Measured properties

- C (Fd-3m, diamond, p-type): work function (experimental) 4.8 eV
- Pr (value at 0 K): work function (experimental) 2.7 eV
- VB2 (thermionic constant term): work function (experimental) 3.95 eV
- Ti (α): work function (experimental) 4 eV
- Ta (Richardson plot, bulk metal): work function (experimental) 4.04 eV
- Zr (polycrystal, preferred literature value): work function (experimental) 4 eV
- Cu (polycrystal, Richardson plot value, fitted with A): work function (experimental) 4.41 eV
- Li (Im-3m, film, (112) face, bcc, deposited on W(112), face not verified): work function (experimental) 2.93 eV
- Sn (γ): work function (experimental) 4.28 eV
- Pr2O3 (apparent (Richardson) work function): work function (experimental) 2.8 eV
- CoSi2 (approximate mid-value of reported values): work function (experimental) 4.4 eV
- W: work function (experimental) 4.52 eV
- Lu (P63/mmc, hcp): work function (experimental) 3.3 eV
- Cu (approximate): work function (experimental) 4.5 eV
- Ta (Richardson constant 37 A/cm2K2): work function (experimental) 4.12 eV
- W ((100) face, Richardson value, A = 105 A/cm2/K2): work function (experimental) 4.52 eV